Reported measurements

Na0.804WO3 (third run, along [100], 730 K) | lab-measured | thermal conductivity 0.233 W/(cm K)
Pt (purity at least 99.9%, 3 K) | lab-measured | thermal conductivity 6.79 W/(cm K)
Al2O3 (R-3c, corundum) | lab-measured | thermal conductivity 0.289 W/(cm K)
Al2O3 (R-3c, ceramic, α, 99.9% pure, grain size 1-6 um, density 3.96 g/cm3, 293 K) | lab-measured | thermal conductivity 0.39 W/(cm K)